Measured properties

CuGaS2 (tetragonal) was studied experimentally, and its unit cell equals a = 5.36 Å, c = 10.49 Å.
As measured, PrRh2Sn4 is found to have a unit cell of a = 18.57 Å, b = 4.48 Å, c = 7.24 Å.
As measured, ZrBe5 (P6/mmm, CaCu5 type) is found to have a unit cell of a = 4.56 Å, c = 3.48 Å.
V0.76Si0.24 (Pm-3n, Cr3Si type) was studied experimentally, and its unit cell equals a = 4.73 Å.
As measured, Mg9Si4O18H2 (hydroxyl clinohumite, monoclinic) is found to have a unit cell of a = 13.68 Å, b = 4.75 Å, c = 10.26 Å.
Rh2Sr (Fd-3m, C15) was studied experimentally, and its unit cell equals a = 7.71 Å.
AgGaSiSe4 (orthorhombic) was studied experimentally, and its unit cell equals a = 63.24 Å, b = 7.14 Å, c = 12.41 Å.
As measured, Rh3Sn2S2 (trigonal) is found to have a unit cell of a = 5.63 Å, c = 13.31 Å.
As measured, CoGa2O4 (Fd-3m, spinel, quenched from 1273 K) is found to have a unit cell of a = 8.32 Å.
Al2O3 (R-3c) was studied experimentally, and its unit cell equals a = 4.76 Å, c = 12.91 Å.
As measured, EuOCl (P4/nmm, PbFCl type) is found to have a unit cell of a = 3.96 Å.
FeOOH (γ) was studied experimentally, and its unit cell equals a = 3.88 Å.